The bandgap is 0 eV for CeNi₂Si₂ and 0 eV for NiNb₃S₆.